compound & method & density [g/cm³] \\
\hline
MnSeO4(H2O)2 (Pbca) & experiment & 3 \\